Measurements on Fe2O3 (film, at 550 nm) yield a refractive index of 2.72. By experiment, one obtains for ZnSO4(H2O) (C2/c, at 589 nm, gunningite, greatest principal value) a refractive index of 1.63. By experiment, one obtains for LiI (Eu-doped scintillator) a refractive index of 1.96. Measurements on CuAlSe2 (at 600 nm, along c) yield a refractive index of 2.6489. By experiment, one obtains for NaAlSi3O8 (at 589 nm, low albite, Al,Si-ordered, least principal value) a refractive index of 1.529. Measurements on TlCl (film, visible) yield a refractive index of 2.25. Measurements on Au (at 550 nm, bulk metal) yield a refractive index of 0.34. Measurements on Y2Pt3(CN)12(H2O)21 (at 589 nm, greatest principal value) yield a refractive index of 2.055. Measurements on KCl (Fm-3m, at 656.3 nm, sylvite, relative to air, 291 K) yield a refractive index of 1.4872. By experiment, one obtains for LiTaO3 (at 3390 nm, along c) a refractive index of 2.065. By experiment, one obtains for K6Al4Si8O25(H2O) (P21, at 589 nm, lithosite, middle principal value) a refractive index of 1.513. Measurements on AlO(OH) (at 589 nm, III, greatest principal value) yield a refractive index of 1.665. Measurements on Fe1.2Mg0.8SiO4 (at 589 nm, middle principal value) yield a refractive index of 1.778. By experiment, one obtains for KCr(SO4)2(H2O)12 (at 656 nm, alum, relative to air, 279 to 290 K) a refractive index of 1.4787. By experiment, one obtains for K0.011Na0.473Ca0.516Al1.516Si2.484O8 (at 589 nm, plagioclase, natural, unheated, least principal value) a refractive index of 1.5528. By experiment, one obtains for MgO (at 3500 nm) a refractive index of 1.68. Measurements on GaAs (zincblende, 298 K) yield a refractive index of 3.7. Measurements on As4S4 (at 589 nm, realgar, middle principal value) yield a refractive index of 2.684. Measurements on Al2O3 (at 589 nm, corundum, in the basal plane) yield a refractive index of 1.7686. By experiment, one obtains for CaCO3 (R-3c, at 410 nm, calcite, along c, 291 K) a refractive index of 1.4964. By experiment, one obtains for CuCl (at 546 nm, cubic, -43m) a refractive index of 1.99. Measurements on Y2O3 (at 589 nm, C-type) yield a refractive index of 1.915. By experiment, one obtains for GaAs (zincblende) a refractive index of 3.3. By experiment, one obtains for CaMoO4 (I41/a, at 570 nm, powellite, artificial, along c) a refractive index of 1.984.